Q: What magnetic order has been measured for La2CuO4 (low temperature orthorhombic)?
A: antiferromagnetic.

Task: give the experimental result for Tm3Fe5O12 (garnet).
Answer: magnetic order ferrimagnetic

Q: What magnetic order has been measured for NdRh2Zn20 (Fd-3m, powder, CeCr2Al20 type, 0.046 K)?
A: antiferromagnetic.

Task: give the experimental result for SmPdSn (Pnma, TiNiSi type).
Answer: magnetic order antiferromagnetic

Task: give the experimental result for LaFeO3 (G-type, weak ferromagnetism from spin canting).
Answer: magnetic order antiferromagnetic

Q: What magnetic order has been measured for LaSr2Mn2O7 (powder, n=2 Ruddlesden-Popper, A-type, moments in a-b plane)?
A: antiferromagnetic.

Task: give the experimental result for KCr3(SO4)2(OH)6 (jarosite, partial ordering).
Answer: magnetic order antiferromagnetic

Task: give the experimental result for GdCo2 (Laves phase).
Answer: magnetic order ferrimagnetic

Task: give the experimental result for DyFeO3.
Answer: magnetic order antiferromagnetic

Q: What magnetic order has been measured for GdCu3Mn4O12 (Im-3, A-site-ordered perovskite)?
A: ferrimagnetic.

Task: give the experimental result for Sr2CrO4 (I4/mmm, powder, K2NiF4 type).
Answer: magnetic order antiferromagnetic

Task: give the experimental result for Ce5Rh4.
Answer: magnetic order antiferromagnetic

Q: What magnetic order has been measured for Fe2(SO4)3 (monoclinic, L-type)?
A: ferrimagnetic.

Task: give the experimental result for TbPO4 (moments along c between 2.13 and 2.28 K, canted about 20 deg towards [110] below 2.13 K).
Answer: magnetic order antiferromagnetic

Task: give the experimental result for PrNi2Fe2B.
Answer: magnetic order ferromagnetic

Task: give the experimental result for ErAu2 (I4/mmm, polycrystal, MoSi2 type).
Answer: magnetic order antiferromagnetic